Laboratory data

## GaN (acceptor, Ga site, thermal activation energy, for Mg)
Lab-measured results
defect level above the valence band: 160 meV